Measurements on CaAl2Si2O8 (298 K) yield a heat capacity of 51 cal/(mol K).
By experiment, one obtains for PuF4 (298 K) a heat capacity of 29 cal/(mol K).
By experiment, one obtains for FeSi2 (β, 293 K) a heat capacity of 16 cal/(mol K).
By experiment, one obtains for ZnSO4(H2O)7 (273 to 307 K) a heat capacity of 100 cal/(mol K).